Experimental results

HoNi2B2C (along c) by measurement -> Curie-Weiss temperature -33.5 K
MnSc2S4 (Fd-3m, spinel) by measurement -> Curie-Weiss temperature -23 K
Mn0.47Ga0.53 (273 to 723 K) by measurement -> Curie-Weiss temperature -232 K
CaFe2O4 (Pnma) by measurement -> Curie-Weiss temperature -580 K
DyFeSi3 by measurement -> Curie-Weiss temperature 82 K
EuZn2As2 (from ESR line intensity) by measurement -> Curie-Weiss temperature 20.4 K
GdAl3 by measurement -> Curie-Weiss temperature -89 K
Ti4O7 (Curie-Weiss fit with temperature-independent term, above the transition up to 500 K) by measurement -> Curie-Weiss temperature -28.84 K
USn3 by measurement -> Curie-Weiss temperature -70 K
MnF2 by measurement -> Curie-Weiss temperature -100 K
NiS2 (4 to 440 K) by measurement -> Curie-Weiss temperature -2100 K
CuCrTiS4 (Fd-3m, spinel, another sample) by measurement -> Curie-Weiss temperature 25 K
UN (Fm-3m, NaCl type) by measurement -> Curie-Weiss temperature -325 K
UAl2 (approximate, high-temperature Curie-Weiss fit with constant term, for U) by measurement -> Curie-Weiss temperature -230 K
HoCu4Al8 (I4/mmm, ThMn12 type) by measurement -> Curie-Weiss temperature -7 K
Cr2O3 (rhombohedral) by measurement -> Curie-Weiss temperature -485 K